Reported measurements

[measured] Sc (sublimation enthalpy at 298 K, 298 K): cohesive energy = 89.9 kcal/mol
[measured] CaI2: cohesive energy = 221.3 kcal/mol
[measured] Fe (heat of sublimation to free atoms, 298 K): cohesive energy = 96.7 kcal/mol
[measured] Cu (sublimation heat extrapolated to 0 K, 0 K): cohesive energy = 82.2 kcal/mol
[measured] Ca (298 K): cohesive energy = 42.6 kcal/mol
[measured] K (heat of atomisation from standard state): cohesive energy = 19.8 kcal/mol
[measured] W (enthalpy of formation of gaseous atoms at 298 K, 298 K): cohesive energy = 203 kcal/mol
[measured] Sb (sublimation enthalpy at 298 K, 298 K): cohesive energy = 60.8 kcal/mol